Experiment gives Au (fcc) a vacancy formation energy of 0.87 eV.